Measured properties

Q: What longitudinal speed of sound has been measured for H2O (hexagonal, along [100], 257 K)?
A: 3.8 km/s.

Task: give the experimental result for Mg1.86Fe0.14SiO4 (olivine, quasi-longitudinal, along [110]).
Answer: longitudinal speed of sound 8.7 km/s

Task: give the experimental result for Ti (isotropic material).
Answer: longitudinal speed of sound 6.1 km/s

Q: What longitudinal speed of sound has been measured for CsPbCl3 (Pm-3m, cubic perovskite, isotropic Hill average from single-crystal constants, 323 K)?
A: 2.6 km/s.

Task: give the experimental result for Ba2YbAlO5 (ceramic).
Answer: longitudinal speed of sound 4.5 km/s

Task: give the experimental result for Er0.187Ho0.813Rh4B4 (polycrystal).
Answer: longitudinal speed of sound 5.9 km/s

Q: What longitudinal speed of sound has been measured for SiO2 (quartz, X-cut, constant D (stiffened), along a)?
A: 5.7 km/s.

Task: give the experimental result for LiIO3 (hexagonal, class 6, along [001]).
Answer: longitudinal speed of sound 4.1 km/s

Task: give the experimental result for Nb3Al (polycrystal, 300 K).
Answer: longitudinal speed of sound 5.8 km/s

Q: What longitudinal speed of sound has been measured for ZnS (cubic, along [110], 298 K)?
A: 5.5 km/s.

Task: give the experimental result for Al2SiO5 (kyanite, along [100]).
Answer: longitudinal speed of sound 9 km/s

Task: give the experimental result for ZnS (P63mc, wurtzite).
Answer: longitudinal speed of sound 5.9 km/s

Q: What longitudinal speed of sound has been measured for EuS (Fm-3m, cubic, along [110], 77 K)?
A: 4.1 km/s.

Task: give the experimental result for NH4H2PO4 (298 K).
Answer: longitudinal speed of sound 4.7 km/s

Q: What longitudinal speed of sound has been measured for Ca?
A: 4.4 km/s.

Task: give the experimental result for Ce0.75Fe3CoSb12 (Im-3, skutterudite, over 95% dense, 298 K).
Answer: longitudinal speed of sound 4.6 km/s